CrI3 (P3121) was studied experimentally, and its unit cell equals a = 6.86 Å, c = 19.88 Å.
GdC2 (I4/mmm, CaC2 type, along a) was studied experimentally, and its unit cell equals a = 3.718 Å.
TaN0.50 (hexagonal close-packed Ta2N) was studied experimentally, and its unit cell equals a = 3.042 Å, c = 4.923 Å.
As measured, Ge (298 K) is found to have a unit cell of a = 5.646 Å.
As measured, Pb (polycrystal, 298 K) is found to have a unit cell of a = 4.95 Å.
As measured, Pd3In (L1_0) is found to have a unit cell of a = 4.073 Å, c = 3.792 Å.
Cd(NH3)6(ClO4)2 (J1_1 (K2PtCl6 type)) was studied experimentally, and its unit cell equals a = 11.61 Å.
Fe0.968Sn0.032 (α, Sn-saturated at 600 C, 6.5 wt% Sn) was studied experimentally, and its unit cell equals a = 2.889 Å.
As measured, ZrMo1.5Ge0.5 (P63/mmc, MgZn2 type) is found to have a unit cell of a = 5.4 Å, c = 8.75 Å.
MgTiO3 (R-3, geikielite) was studied experimentally, and its unit cell equals a = 5.07 Å, c = 13.95 Å.
Na2Al2Si3O10 (dehydrated natrolite, monoclinic, natrolite dehydrated at 300 C, unique axis c) was studied experimentally, and its unit cell equals a = 16.34 Å, b = 17.09 Å.
CdY4S7 (Y5S7 type) was studied experimentally, and its unit cell equals b = 3.83 Å.
BeB12 (tetragonal, related to α-tetragonal boron, 300 K) was studied experimentally, and its unit cell equals a = 8.8 Å, c = 5.08 Å.
As measured, TaC (Fm-3m, rock salt) is found to have a unit cell of a = 4.445 Å.
HoFe4Ge2 (P42/mnm, ZrFe4Si2 type) was studied experimentally, and its unit cell equals a = 7.255 Å, c = 3.852 Å.
Cu0.64Y3Sn1.09S7 (hexagonal) was studied experimentally, and its unit cell equals a = 9.694 Å, c = 6.168 Å.